Laboratory data

Measurements on GaAs (film, 1e+15 carriers per cm³, n-type, MOCVD, V/III 7.5, 300 K) yield an electron mobility of 1323 cm²/(V s).
By experiment, one obtains for VO2 an electron mobility of 0.1 cm²/(V s).
Measurements on GaSe (in the basal plane) yield an electron mobility of 300 cm²/(V s).
Measurements on PbTe (film, 4.8e+14 carriers per cm³, n-type, Ag-doped epitaxial layer, Hall, 77 K) yield an electron mobility of 4000 cm²/(V s).
Measurements on PbTe (fcc, 300 K) yield an electron mobility of 1620 cm²/(V s).
Measurements on CdGa2Se4 yield an electron mobility of 33 cm²/(V s).
Measurements on InSb (film, 1.9e+16 carriers per cm³, 1 um film on GaAs) yield an electron mobility of 54000 cm²/(V s).
Measurements on GaAs (film, 3.1e+15 carriers per cm³, n-type, vapor phase epitaxial, Hall, 300 K) yield an electron mobility of 6220 cm²/(V s).